{"formula": "Li (for Li-Li, 298 K)", "source": "measured", "bond length [Å]": 3.039}
{"formula": "RbCl (Fm-3m, NaCl type (B1), for Rb-Cl)", "source": "measured", "bond length [Å]": 3.285}
{"formula": "TmPt2Si2 (I4/mmm, ThCr2Si2 type, for Pt-Si)", "source": "measured", "bond length [Å]": 2.37}
{"formula": "Hg2Br2 (for Hg-Hg)", "source": "measured", "bond length [Å]": 2.49}
{"formula": "IrSb3 (Im-3, skutterudite, longer edge of anion ring, for Sb-Sb, 298 K)", "source": "measured", "bond length [Å]": 2.95}
{"formula": "Mn4S(BeSiO4)3 (helvite, tetrahedral Mn, for Mn-O)", "source": "measured", "bond length [Å]": 2.074}
{"formula": "AlAs (F-43m, zincblende, for Al-As)", "source": "measured", "bond length [Å]": 2.45}
{"formula": "KH2PO4 (shorter O-H distance in hydrogen bond, for O-H, 298 K)", "source": "measured", "bond length [Å]": 1.07}
{"formula": "In2.9Mo15Se19 (P63/m, shortest Mo-Se distance, for Mo-Se)", "source": "measured", "bond length [Å]": 2.537}
{"formula": "Mg (P63/mmc, hcp, for Mg-Mg, in the basal plane)", "source": "measured", "bond length [Å]": 3.209}
{"formula": "Cs2TiCl6 (cubic, for Ti-Cl)", "source": "measured", "bond length [Å]": 2.35}
{"formula": "Zn4S0.5Se0.5(BO2)6 (powder, boralite (sodalite type), for Zn-O)", "source": "measured", "bond length [Å]": 1.97}
{"formula": "KAl2Br7 (mean terminal bond in M2X7 anion, for Al-Br)", "source": "measured", "bond length [Å]": 2.28}
{"formula": "CdPd(CN)6 (Fm-3m, cubic face-centered, for Pd-C)", "source": "measured", "bond length [Å]": 2.07}
{"formula": "Na8B18Se18 (P21/c, average, exocyclic, for B-Se, 298 K)", "source": "measured", "bond length [Å]": 1.91}
{"formula": "La1.85Sr0.15CuO4 (La-O(1), for La-O)", "source": "measured", "bond length [Å]": 2.64}
{"formula": "Li2MnF5 (bridging F, long bond, for Mn-F)", "source": "measured", "bond length [Å]": 2.123}
{"formula": "CsMnF4 (medium equatorial bond, for Mn-F, 24.3 K)", "source": "measured", "bond length [Å]": 1.924}
{"formula": "CuF2 (four short bonds of distorted octahedron, for Cu-F)", "source": "measured", "bond length [Å]": 1.93}
{"formula": "Hg6Si2O7 (C2/m, edgarbaileyite, for Hg-Hg)", "source": "measured", "bond length [Å]": 2.523}
{"formula": "PbO (tetragonal layered, red, for Pb-O)", "source": "measured", "bond length [Å]": 2.3}
{"formula": "Dy2(SO4)3(H2O)8 (to O(1), one of eight Dy-O, for Dy-O)", "source": "measured", "bond length [Å]": 2.355}
{"formula": "CaFe0.06Ti0.94O3 (powder, distorted perovskite, Fe/Ti mixed site, for Fe-O, along b)", "source": "measured", "bond length [Å]": 1.96}
{"formula": "Sr3(P3O9)2(H2O)7 (mean over all PO4 tetrahedra, for P-O)", "source": "measured", "bond length [Å]": 1.54}
{"formula": "BaZrO3 (Pm-3m, cubic perovskite, for Zr-O)", "source": "measured", "bond length [Å]": 2.1}
{"formula": "Pr (for Pr-Pr)", "source": "measured", "bond length [Å]": 3.64}
{"formula": "Cs2(UO2)Cl4 (mean of 3 O, for Cs-O)", "source": "measured", "bond length [Å]": 3.82}
{"formula": "I2O5 (I2-O3, terminal, for I-O)", "source": "measured", "bond length [Å]": 1.83}
{"formula": "AmAs (Fm-3m, NaCl type (B1), for Am-As)", "source": "measured", "bond length [Å]": 2.94}
{"formula": "NiB (Cmcm, orthorhombic, CrB type, for Ni-B)", "source": "measured", "bond length [Å]": 2.177}
{"formula": "RhSb (MnP type, for Rh-Sb)", "source": "measured", "bond length [Å]": 2.68}
{"formula": "CoAl0.5Fe1.5O4 (Fd-3m, spinel, octahedral B site, for Fe-O, 295 K)", "source": "measured", "bond length [Å]": 2.03}